Laboratory data

Tl (tunnelling) by measurement -> electron–phonon coupling constant 0.78
In (crystalline) by measurement -> electron–phonon coupling constant 0.805
Mo0.95Re0.05 (bcc, from Tc and Debye temperature, mu* = 0.13 assumed, McMillan) by measurement -> electron–phonon coupling constant 0.45
Mo (McMillan) by measurement -> electron–phonon coupling constant 0.41
Nb (film, from electron relaxation time, Debye phonon spectrum assumed, 298 K) by measurement -> electron–phonon coupling constant 1.16
Ga (point-contact (transport-like) lambda, free-electron model) by measurement -> electron–phonon coupling constant 0.31
Zr (P63/mmc, hcp) by measurement -> electron–phonon coupling constant 0.41
La84Ga16 (amorphous, from measured Tc and Debye temperature, mu*=0.1, McMillan) by measurement -> electron–phonon coupling constant 0.85
Mo (Im-3m, bcc, from McMillan equation with mu* = 0.13, McMillan) by measurement -> electron–phonon coupling constant 0.41
Be (amorphous) by measurement -> electron–phonon coupling constant 0.5
TaNb2HfZrTi (assuming Coulomb pseudopotential 0.13, McMillan) by measurement -> electron–phonon coupling constant 0.9
In0.07Tl0.93 (tunnelling) by measurement -> electron–phonon coupling constant 0.89
Nb0.6Mo0.4 (bcc, from Tc and Debye temperature, mu* = 0.13 assumed, McMillan) by measurement -> electron–phonon coupling constant 0.41
Nb0.058Mo0.346Re0.139Ru0.380Rh0.077 (P63/mmc, hcp) by measurement -> electron–phonon coupling constant 0.7
CaC6 by measurement -> electron–phonon coupling constant 0.7
Mo0.7Re0.3 (bcc, from measured Tc with mu* = 0.13, McMillan) by measurement -> electron–phonon coupling constant 0.76
Mo0.31Ge0.69 (amorphous, film, taking Coulomb pseudopotential as 0.1, McMillan) by measurement -> electron–phonon coupling constant 0.36
LaB6 (from superconducting transition temperature, McMillan) by measurement -> electron–phonon coupling constant 0.33
Ag (recommended thermodynamic lambda) by measurement -> electron–phonon coupling constant 0.13
Ti0.6Nb0.4 (McMillan) by measurement -> electron–phonon coupling constant 0.8
Ag0.69Al0.31 by measurement -> electron–phonon coupling constant 0.305